Experimental results

composition	superconducting temperature (measured) [K]
YBa2Cu3O7 (oxygen-deficient O7-delta)	92
NbN (δ)	16
PRhTa (Co2Si type)	4.41
CeIrIn5 (bulk transition from specific heat)	0.38
IrMo3 (P42/mnm, D8b)	6.8
Nb0.95Ta0.05Se3 (powder, 5 atomic % Ta doping)	1.5
Nb3Sn (Pm-3n, A15, crystalline)	18
Zn (film, 10000 A thick film)	1.31
Cd (average of SRM 767 devices, T76 scale)	0.5199
BSr2Ca3Cu4O11 (P4/mmm, maximum Tc)	110
Tl2Ba2Ca2Cu3O10 (reduced in argon at ~550 C)	110
Rb3C60 (Fm-3m, polycrystal, fcc, pressed pellet, low-pressure end of range)	30